In the laboratory, (La0.5Gd0.5)1.85Sr0.15CuO4 (T*, for Gd) shows an effective paramagnetic moment of 7.95 μB. According to lab measurements, Co(NH4)2(SO4)2(H2O)6 (Tutton salt, for Co, along principal axis 3, 84.7 K) has an effective paramagnetic moment of 4.39 μB. In the laboratory, DyAl (for Dy) shows an effective paramagnetic moment of 10.6 μB. In the laboratory, MnSe (α, for Mn, 303 to 433 K) shows an effective paramagnetic moment of 5.58 μB.